Measured properties

formula	band gap (measured) [eV]
Al2O3 (film, ALD film about 20 nm thick, O 1s energy-loss onset)	6.52
Cs2SnCl6 (vacancy-ordered double perovskite)	3.9
AlN (P63mc, wurtzite, direct)	6.23
K2CdGe3Se8 (monoclinic)	2.3
GaSe (P63/mmc, hexagonal)	2.09
GaSb	0.8
AlN (w)	6.23
ZnO (film, standard low-temperature value)	3.44
Bi2Te3 (rhombohedral, infrared conductivity)	0.15
Si (diamond structure)	1.1
LiF (Fm-3m, NaCl structure)	13.6
Cu2CdSnSe4 (I-42m, stannite, direct)	0.94
SiC (F-43m, 3C, indirect, cryogenic temperature)	2.42
SnSe2 (P-3m1, CdI2 type, indirect, approximate, optical absorption)	1.1
AlN (300 K)	6.01
ZnS (hexagonal, 0 K)	3.91
ZnSe (cubic (-43m))	2.68
ZnIn2Te4 (chalcopyrite type)	1.4
GaAs (zincblende, direct, 0 K)	1.52
GaN (typical value)	3.36
B (R-3m, beta-rhombohedral, thermal gap from intrinsic conduction, p-type zone-melted crystal, resistivity versus temperature)	1.39
HgEuGeS4 (orthorhombic)	2.04
PbTe (Fm-3m, rock salt, direct, at zone edge along <111>, 290 K)	0.32
CdS (film, hexagonal, chemical bath deposited)	2.58